Measured properties

CeO2 (ceramic, cubic, 1400 K) | measured | thermal conductivity 1.2 W/(m K)
Bi2S3 (polycrystal, orthorhombic, doped with 0.5 wt% ZrCl4, n-type, sintered, total, 673 K) | measured | thermal conductivity 0.75 W/(m K)
Ni0.5Mg0.5O (1000 K) | measured | thermal conductivity 2.34 W/(m K)
Ba8Ga16Sn30 (Pm-3n, clathrate-I, n-type, 298 K) | measured | thermal conductivity 0.4 W/(m K)
ThC2 (473 K) | measured | thermal conductivity 23.4 W/(m K)
SiC (alpha, 300 K) | measured | thermal conductivity 420 W/(m K)
Al2O3 (ceramic, typical value) | measured | thermal conductivity 37 W/(m K)
Ge33As12Se55 (amorphous) | measured | thermal conductivity 0.25 W/(m K)
Co | measured | thermal conductivity 95 W/(m K)
Dy (in the basal plane, 300 K) | measured | thermal conductivity 10 W/(m K)
MgO (ceramic, typical value, 298 K) | measured | thermal conductivity 45 W/(m K)
Cd (at 0 or 20 °C, in the basal plane) | measured | thermal conductivity 105 W/(m K)
Pb (298 K) | measured | thermal conductivity 34.5 W/(m K)
MgCO3 (magnesite, average of literature measurements, mostly 20-35 C, 298 K) | measured | thermal conductivity 7.3 W/(m K)
Bi0.700Sb0.300 (273 K) | measured | thermal conductivity 6.606 W/(m K)
U (α, 293 K) | measured | thermal conductivity 29.2 W/(m K)
Tl (pure, 273.15 K) | measured | thermal conductivity 51.172 W/(m K)
Ga2O3 (Mg-doped, 293 K) | measured | thermal conductivity 21 W/(m K)
Pb3Bi2S6 (lillianite, lattice part, 800 K) | measured | thermal conductivity 0.6 W/(m K)
Ge (n-type doped, bare substrate, 280 K) | measured | thermal conductivity 64.8 W/(m K)
Ti2AlC (211 MAX phase, lattice part, 298 K) | measured | thermal conductivity 12.5 W/(m K)
Al2TiO5 (ceramic, mean over range, likely microcracked ceramic, 300 to 1260 K) | measured | thermal conductivity 2 W/(m K)
W (573 K) | measured | thermal conductivity 130 W/(m K)
BeO (ceramic, 3-7% porosity, 373 K) | measured | thermal conductivity 209 W/(m K)